Values from experiment

| composition | unit cell, measured |
|---|---|
| CuNd5Se8 (I-43d, Th3P4 type) | a = 8.87 Å |
| Mn (Fm-3m, γ, fcc, high-temperature phase) | a = 3.86 Å |
| Ca5(PO4)2SiO4 (silicocarnotite, Pmcn setting) | c = 6.7 Å |
| TbMnO3 (orthorhombic) | a = 5.3 Å, b = 5.83 Å, c = 7.4 Å |
| KBi6.33S10 | a = 24.05 Å, b = 19.44 Å, c = 4.1 Å |
| N2H6SO4 (orthorhombic) | a = 8.25 Å, b = 9.16 Å, c = 5.53 Å |
| Ni3Sn (hP8) | a = 5.29 Å |
| Al10N8O3 (20H) | c = 52.94 Å |
| SiC (75R, hexagonal axes) | a = 3.08 Å, c = 188.88 Å |
| NaBe4SbO7 (swedenborgite) | a = 5.47 Å |
| RhGe1.5S1.5 (cubic) | a = 8.27 Å |
| BaFe4Sb12 (Im-3, filled skutterudite) | a = 9.2 Å |
| VOCl3 (orthorhombic) | a = 4.96 Å, b = 9.14 Å, c = 11.22 Å |
| Fe3(PO4)2(H2O)8 (vivianite) | a = 10.08 Å, b = 13.43 Å, c = 4.7 Å |
| Ni50.7Mn27.8Ga21.6 (10M martensite, pseudo-tetragonal axes) | a = 5.91 Å, c = 5.53 Å |
| SrO (Fm-3m, rocksalt, 298 K) | a = 5.16 Å |
| NdAl3(BO3)4 (R32, huntite) | a = 9.34 Å |
| Na0.9Fe0.9Si0.1O2 (powder, β-NaFeO2 type) | a = 5.57 Å, b = 5.36 Å, c = 7.18 Å |
| SiO2 (P6222, β-quartz, 863 K) | a = 5 Å, c = 5.46 Å |
| Co3O4 (Fd-3m, spinel) | a = 8.13 Å |
| Gd10I16C4 | a = 10.46 Å, b = 16.95 Å, c = 11.22 Å |
| Sr1.90Eu0.10B1.76Si2.36Al1.88N8.12 (hexagonal) | a = 4.8 Å, c = 9.78 Å |
| PbMoO4 (tetragonal) | a = 5.43 Å, c = 12.1 Å |
| CdSe (P63mc, hexagonal) | a = 4.3 Å, c = 7.01 Å |